formula	activation energy of diffusion (measured) [kcal/mol]
Fe (α, for Ni)	59
Mo (annealed in vacuum, for Co, 2123 to 2603 K)	107
Nb0.6Ti0.4 (interdiffusion, from smoothed plot against composition, for Nb, 1273 to 1863 K)	57
Zn (for Zn, in the basal plane, 593 to 688 K)	23
Pu (polycrystal, δ, for Pu, 623 to 713 K)	24
Ni (below Curie point, for H, 523 to 623 K)	9.6
Ni0.65Fe0.35 (Fe percentage not stated as atomic or weight, for Ni, 1087 to 1473 K)	55
Th (chemical diffusion, about 7.2 at% C, approximate value, for C, 1273 to 1473 K)	38
UO2 (fluorite, stoichiometric, volume diffusion, for U)	129
Be (polycrystal, for Se, 1373 to 1483 K)	68
Fe (Im-3m, δ, for Fe, 1686 to 1780 K)	57
Cu (α, Cu-Be interdiffusion in Cu-rich solid solution, for Be, 823 to 1113 K)	42